Task: give the experimental result for Si (n-type, 2.5e15 cm-3 As, peak value, 22 K).
Answer: thermal conductivity 46 W/(cm K)

Q: What thermal conductivity has been measured for Cu0.706Zn0.294 (brass, 30% Zn by weight, 373 K)?
A: 1.312 W/(cm K).

Q: What thermal conductivity has been measured for PuS (Fm-3m, NaCl type, 873 K)?
A: 0.141 W/(cm K).

Q: What thermal conductivity has been measured for C (graphite, pyrolytic graphite, along c, 2000 K)?
A: 0.00807 W/(cm K).